Reported measurements

As measured, Mg (torsion modulus, rod axis along given direction, in the basal plane) is found to have a shear modulus of 17 GPa.
As measured, In (polycrystal, 298 K) is found to have a shear modulus of 5.2 GPa.
Bi0.5Sb1.5Te3 (initial sample before powdering, 4 mass% excess Te) was studied experimentally, and its shear modulus equals 21 GPa.
Mg2SiO4 (Pnma, olivine, 300 K) was studied experimentally, and its shear modulus equals 82 GPa.
As measured, Ho2O3 (Ia-3, polycrystal, Mn2O3 type, 298 K) is found to have a shear modulus of 66 GPa.
Ni (polycrystal, unmagnetised, soft, approximate, 293 K) was studied experimentally, and its shear modulus equals 76 GPa.
As measured, CaF2 is found to have a shear modulus of 43 GPa.
W (298 K) was studied experimentally, and its shear modulus equals 159 GPa.
As measured, Cr (298 K) is found to have a shear modulus of 104 GPa.
As measured, Mo (300 K) is found to have a shear modulus of 130 GPa.
As measured, Ce is found to have a shear modulus of 12 GPa.
MgSiO3 (majorite) was studied experimentally, and its shear modulus equals 90 GPa.
As measured, W (same maximum and minimum over directions, 298 K) is found to have a shear modulus of 151 GPa.
CaCO3 (R-3c, polycrystal, calcite, polycrystalline average, 298 K) was studied experimentally, and its shear modulus equals 32 GPa.
As measured, Ga (pseudotetragonal, 273 K) is found to have a shear modulus of 38 GPa.
As measured, Al2SiO5 (Pnnm, andalusite, Voigt average of single-crystal stiffnesses) is found to have a shear modulus of 100 GPa.
As measured, Ti (α (hcp), shear on the (0002) plane, along [11-20], 298 K) is found to have a shear modulus of 46 GPa.
Ir (Fm-3m, fcc) was studied experimentally, and its shear modulus equals 209 GPa.
Na2Al2Si3O10(H2O)2 (natrolite, isotropic polycrystalline average) was studied experimentally, and its shear modulus equals 28 GPa.
BeO (density 2.84 g/cm3, not fully dense) was studied experimentally, and its shear modulus equals 143 GPa.
InP (F-43m, zincblende, on (111) plane, derived from elastic constants, along in (111) plane) was studied experimentally, and its shear modulus equals 30 GPa.
As measured, MgO (periclase, 298 K) is found to have a shear modulus of 131 GPa.
As measured, MgSiO3 (perovskite, aggregate average) is found to have a shear modulus of 175 GPa.
BaSO4 (Pnma, polycrystal, barite, natural massive barite) was studied experimentally, and its shear modulus equals 23 GPa.